formula, source, resistivity [μΩ cm]
"Mg (commercially pure metal, 293 K)", lab-measured, 4.2
"C (film, graphite, conductivity of film graphitised at 3000 C from 12.5 um polyimide, in the basal plane)", lab-measured, 41.667
WC (298 K), lab-measured, 17
"PrB6 (zone-melted, 298 K)", lab-measured, 24
Mn (298 K), lab-measured, 147.2
"Zr (P63/mmc, hcp, 300 K)", lab-measured, 43.5
"Cu0.418Pd0.582 (polycrystal, 350 K)", lab-measured, 47.11
"Co (P63/mmc, hcp)", lab-measured, 6.2
"MgB2 (film, 20 nm thick un-patterned film, 295 K)", lab-measured, 13
"Ti0.9322Sn0.0678 (polycrystal, quenched from 1300 C, 77.3 K)", lab-measured, 117
Ti3GeC2 (ceramic), lab-measured, 28.6
"Hf (ideal, residual resistivity subtracted, 250 K)", lab-measured, 25.3
Mo (wire), lab-measured, 5.7
Fe (293 K), lab-measured, 9.6
"U (polycrystal, 373.2 K)", lab-measured, 35
"Ti0.948Sn0.052 (polycrystal, quenched from 1300 C, 298 K)", lab-measured, 129